{"formula": "CuO (C2/c, tenorite, X-ray density, 299 K)", "source": "measured", "density [g/cm³]": 6.5}
{"formula": "Ti (commercial purity, typical value, 298 K)", "source": "measured", "density [g/cm³]": 4.5}
{"formula": "PbZnSiO4 (Pnma, larsenite, from X-ray cell)", "source": "measured", "density [g/cm³]": 6.1}
{"formula": "Rh (given as specific gravity)", "source": "measured", "density [g/cm³]": 12}
{"formula": "KHF2 (α, relative density)", "source": "measured", "density [g/cm³]": 2.4}
{"formula": "CeBa2ZrO5.5 (Fm-3m)", "source": "measured", "density [g/cm³]": 6.3}
{"formula": "CuO (tenorite, given as specific gravity)", "source": "measured", "density [g/cm³]": 6.5}
{"formula": "MgO (ceramic, true density, 98.8% purity)", "source": "measured", "density [g/cm³]": 3.6}
{"formula": "CrB (orthorhombic, X-ray density)", "source": "measured", "density [g/cm³]": 6.1}
{"formula": "NaAlSi2O6 (jadeite, natural specimen, Burma)", "source": "measured", "density [g/cm³]": 3.3}
{"formula": "Mg3B7O13Cl (boracite, mineral specific gravity)", "source": "measured", "density [g/cm³]": 2.9}
{"formula": "Cs4GeP4Se12 (orthorhombic)", "source": "measured", "density [g/cm³]": 4.1}
{"formula": "FeAl2GeO5(OH)2 (P-1, carboirite, calculated from unit cell)", "source": "measured", "density [g/cm³]": 4}
{"formula": "SiO2 (amorphous, quartz glass, approximate)", "source": "measured", "density [g/cm³]": 2.2}
{"formula": "Mo2FeB2 (P4/mbm)", "source": "measured", "density [g/cm³]": 8.4}
{"formula": "Rb (initial density of shock-test sample)", "source": "measured", "density [g/cm³]": 1.5}
{"formula": "MnSiF6(H2O)6 (hexagonal)", "source": "measured", "density [g/cm³]": 1.9}
{"formula": "Al2O3 (ceramic, 99.5% Al2O3, below 0.5% porosity)", "source": "measured", "density [g/cm³]": 4}
{"formula": "CaCO3 (Pnma, aragonite, given as specific gravity)", "source": "measured", "density [g/cm³]": 2.9}
{"formula": "Fe0.91O (Fm-3m, wustite, NaCl type)", "source": "measured", "density [g/cm³]": 5.6}
{"formula": "In (300 K)", "source": "measured", "density [g/cm³]": 7.3}
{"formula": "Lu2O3 (cubic)", "source": "measured", "density [g/cm³]": 9.4}
{"formula": "U (β (tetragonal), 993 K)", "source": "measured", "density [g/cm³]": 18}
{"formula": "MoSe2 (P63/mmc, hexagonal)", "source": "measured", "density [g/cm³]": 7}
{"formula": "FeSO4(H2O)5 (P-1, siderotil, calculated from X-ray cell)", "source": "measured", "density [g/cm³]": 2.2}
{"formula": "Ca5(SiO4)2(CO3) (spurrite)", "source": "measured", "density [g/cm³]": 3}
{"formula": "AlN (ceramic, hot-pressed)", "source": "measured", "density [g/cm³]": 3.3}
{"formula": "FeAsS (arsenopyrite, specific gravity)", "source": "measured", "density [g/cm³]": 6.1}
{"formula": "Ca2SiB5O9(OH)5 (howlite, natural mineral aggregate)", "source": "measured", "density [g/cm³]": 2.6}
{"formula": "Na2SO4 (thenardite)", "source": "measured", "density [g/cm³]": 2.7}
{"formula": "NaCa3(UO2)(CO3)3(SO4)F(H2O)10 (Cmmm, schröckingerite, natural, Argentina)", "source": "measured", "density [g/cm³]": 2.5}
{"formula": "AcCl3", "source": "measured", "density [g/cm³]": 4.8}